Laboratory data

LiNbO3 (at 623.4 nm, doped with 5 mol% MgO, Li/Nb = 0.946 (congruent melt), in the basal plane) | lab-measured | refractive index 2.284
MgSO4(H2O)7 (at 589 nm, greatest principal value, 293 K) | lab-measured | refractive index 1.4607